Reported measurements

ZnSe (highest value, Hall, 300 K) | lab-measured | hole mobility 0.003 m²/(V s)
GeTe (rhombohedral, distorted NaCl, approximate value, 300 K) | lab-measured | hole mobility 0.013 m²/(V s)
Si (p-type, low magnetic field, Hall, 77 K) | lab-measured | hole mobility 0.95 m²/(V s)
Ge (photoexcited holes under room-temperature background radiation, Cu-doped, donors 2.2e14, acceptors 3.0e15 cm-3, Hall, 8 K) | lab-measured | hole mobility 6.6 m²/(V s)
PbSe | lab-measured | hole mobility 0.087 m²/(V s)
Ge (p-type, low magnetic field, Hall, 77 K) | lab-measured | hole mobility 1.9 m²/(V s)
Sn (intrinsic, semiconducting form of tin, 293 K) | lab-measured | hole mobility 0.1 m²/(V s)